Measured properties

Experiment gives Zr (α (hcp), self-interstitial, for Zr) an interstitial migration energy of 0.3 eV.
Experiment gives KBr (H centre (neutral halogen interstitial), hopping, for Br) an interstitial migration energy of 0.09 eV.
Experiments find that AgCl (Fm-3m, rocksalt, jump types not distinguished, defect interactions neglected, for Ag) has an interstitial migration energy of 0.15 eV.
Experiments find that BaF2 (GdF3-doped, from mobility times T, for F) has an interstitial migration energy of 0.79 eV.
Experiment gives AgBr (for Ag) an interstitial migration energy of 0.28 eV.
Experiment gives Al (Fm-3m, fcc, for Al) an interstitial migration energy of 0.1 eV.
Experiments find that Si (long-range migration of interstitial boron, for B) has an interstitial migration energy of 0.6 eV.
Experiments find that Cu (stage I_e recovery near 53 K, long-range migration after electron irradiation, for Cu) has an interstitial migration energy of 0.12 eV.